Reported measurements

formula	resistivity (experimental) [μΩ cm]
Cd (P63/mmc, hcp, electrical conductivity, 300 K)	7.2
Co (α hcp)	5.1
VB2 (probably sintered sample, 298 K)	38
Cu (99.999% Cu, 293 K)	1.6
Fe0.912Si0.088 (4.6% Si by weight)	63
Ca12Al14O33 (conductivity; electron-doped electride, metallic, 298 K)	556
YBa2Cu3O7 (optimally doped, higher of the two in-plane axes, in the basal plane, 300 K)	146
Cu0.766Ni0.234 (formula converted from nominal weight percent)	30
Nb (Im-3m, bcc, 291 K)	13
Na (356.45 K)	6.5
La1.8Sr0.2CuO4 (along c, 300 K)	80000
Th (ideal, residual resistivity subtracted, 150 K)	7.2
LuB12 (Fm-3m, UB12 type, 293 K)	14
SnAs (298 K)	50
U (273 K)	29
Ta4AlC3 (ceramic, β)	39
Cu0.935Ni0.065 (fcc, nominal composition, guide value)	10
Ni0.9Fe0.1 (solid solution, 10 at.% solute, 273 K)	12
Au (film, electrodeposited)	2.2
Ho (at standard temperature, along c)	60
Eu (293 K)	90
Al (Fm-3m, fcc, 99.999+% purity, 293 K)	2.6
Al (298 K)	2.7
Co (293 K)	6.2